Measured properties

Experiment gives SiC ((0001) face, for B, 2573 K) a solid solubility of 1.5e+20 per cm³.